Experimental results

Researchers measured Te and found that its density is 6.2 g/cm³.